Measured properties

| composition | density [g/cm³], measured |
|---|---|
| FeAsS (arsenopyrite, printed as specific gravity) | 6.1 |
| Ce2O3 (trigonal) | 6.9 |
| Na2Sb4O7 (C2/c) | 4.6 |
| SiC (abrasive grain) | 3.2 |
| Si (whisker, 293 K) | 2.3 |
| Ni3(AsO4)2 (P21/c, monoclinic) | 5.4 |
| NpF4 (monoclinic) | 6.8 |
| Fe2Al5 (orthorhombic) | 4.1 |